Laboratory data

Experiment gives Ca (Fm-3m, fcc, enthalpy of atomization at 298 K, 298 K) a cohesive energy of 42 kcal/mol.

Experiment gives InSb (four-coordinate structure) a cohesive energy of 128 kcal/mol.

Experiment gives C (graphite) a cohesive energy of 171 kcal/mol.

Experiments find that Co (enthalpy of formation of gaseous atoms at 298 K, 298 K) has a cohesive energy of 102 kcal/mol.

Experiments find that S (enthalpy of atomization at 298.15 K, 298 K) has a cohesive energy of 66 kcal/mol.

Experiment gives Eu (bcc, heat of sublimation at 25 C, 298 K) a cohesive energy of 42 kcal/mol.

Experiment gives Nd (hcp, heat of sublimation) a cohesive energy of 77 kcal/mol.

Experiments find that Ba (heat of sublimation to free atoms, 298 K) has a cohesive energy of 42 kcal/mol.

Experiment gives Ag (sublimation energy, 0 K) a cohesive energy of 69 kcal/mol.

Experiment gives As (enthalpy of atomisation at 298 K, 298.15 K) a cohesive energy of 72 kcal/mol.

Experiments find that Nd has a cohesive energy of 78 kcal/mol.

Experiment gives Na (enthalpy of formation of gaseous atoms at 298 K, 298 K) a cohesive energy of 26 kcal/mol.

Experiment gives Sb (heat of sublimation at 25 C, 298 K) a cohesive energy of 63 kcal/mol.

Experiments find that Nb (heat of atomization at 298 K, 298 K) has a cohesive energy of 173 kcal/mol.

Experiments find that C (heat of atomization, 300 K) has a cohesive energy of 171 kcal/mol.

Experiments find that K (standard enthalpy of formation of gaseous atoms) has a cohesive energy of 21 kcal/mol.

Experiment gives In (enthalpy of atomization at 298.15 K, 298 K) a cohesive energy of 58 kcal/mol.

Experiments find that Dy (enthalpy of formation of gaseous atoms at 298 K, 298 K) has a cohesive energy of 71 kcal/mol.

Experiments find that Sm (enthalpy of atomization at 300 K, 300 K) has a cohesive energy of 50 kcal/mol.

Experiments find that Ag (heat of sublimation at room temperature, 298 K) has a cohesive energy of 68 kcal/mol.

Experiment gives Mn (heat of sublimation) a cohesive energy of 67 kcal/mol.

Experiments find that Al (heat of sublimation at 0 K, 0 K) has a cohesive energy of 77 kcal/mol.

Experiment gives Cu (sublimation energy to atomic vapour) a cohesive energy of 82 kcal/mol.

Experiments find that Na (heat of sublimation at 298 K, 298 K) has a cohesive energy of 26 kcal/mol.

Experiments find that V (heat of atomization at 25 C, 298 K) has a cohesive energy of 123 kcal/mol.

Experiment gives ZnSe a cohesive energy of 124 kcal/mol.

Experiments find that Eu (heat of sublimation at 298 K, 298 K) has a cohesive energy of 42 kcal/mol.

Experiment gives LiBr a cohesive energy of 149 kcal/mol.

Experiments find that In (heat of sublimation, 0 K) has a cohesive energy of 57 kcal/mol.

Experiment gives Ta (298 K) a cohesive energy of 187 kcal/mol.

Experiments find that Mg (enthalpy of formation of gaseous atoms, 298 K) has a cohesive energy of 36 kcal/mol.

Experiment gives Er (heat of sublimation at 25 C, 298 K) a cohesive energy of 74 kcal/mol.